Laboratory data

composition, source, static permittivity
"ZnSe (F-43m, zincblende, clamped)", experimental, 9.1
"KAlSi3O8 (orthoclase (adularia), radio frequencies, natural mineral, along c)", experimental, 4.5
"KBr (1 kHz to 10 GHz, 298 K)", experimental, 4.9
"Li2.12Mg3ZrO6 (ceramic, microwave frequency)", experimental, 12.8